Experimental results

By experiment, one obtains for Ti (polycrystal, β, high-activation-energy term of two-exponential fit, for Mn, 1203 to 1923 K) a diffusion prefactor D0 of 12 cm²/s. By experiment, one obtains for Al (for Al, 733 to 923 K) a diffusion prefactor D0 of 1.7 cm²/s. Measurements on Fe (fcc, for Ni) yield a diffusion prefactor D0 of 3 cm²/s. Measurements on Ag (volume diffusion, from data at 850 C and higher, for Ag) yield a diffusion prefactor D0 of 6.7 cm²/s. Measurements on Zr0.9815Sn0.0185 (for Zr, 1013 to 1100 K) yield a diffusion prefactor D0 of 2100 cm²/s. By experiment, one obtains for TiFeH1.03 (β, for H, 633 to 759 K) a diffusion prefactor D0 of 0.0007 cm²/s. Measurements on Pt (Fm-3m, fcc, for Pt) yield a diffusion prefactor D0 of 0.33 cm²/s. Measurements on Si (neutral-vacancy component only, for Al) yield a diffusion prefactor D0 of 1.4 cm²/s. Measurements on Ag0.68Cd0.32 (for Cd) yield a diffusion prefactor D0 of 0.3 cm²/s. Measurements on InSb (for Li) yield a diffusion prefactor D0 of 0.0007 cm²/s. By experiment, one obtains for CaF2 (for Xe, 973 to 1213 K) a diffusion prefactor D0 of 1e+10 cm²/s. By experiment, one obtains for Fe (Im-3m, bcc, for H) a diffusion prefactor D0 of 0.0012 cm²/s.